Laboratory data

- Li4GeS4 (orthorhombic, X-ray density): density (measured) 2.3 g/cm³
- Fe2SiO4 (fayalite, orthorhombic): density (measured) 4.3 g/cm³
- Al(UO2)2(PO4)2(OH)(H2O)8 (threadgoldite, calculated from X-ray cell): density (measured) 3.3 g/cm³
- MnSO4(H2O)5 (288 K): density (measured) 2.1 g/cm³
- Cu4SnS4 (β, orthorhombic, from X-rays, 298 K): density (measured) 5 g/cm³
- Ca10(SiO4)(PO4)4(SO4)(OH)2 (hexagonal): density (measured) 3 g/cm³
- MgSiO3 (298 K): density (measured) 3.2 g/cm³
- Pr5Si4: density (measured) 5.8 g/cm³